Measured properties

[lab-measured] Li2SO4(H2O): piezoelectric coefficient d16 = -4.17 pC/N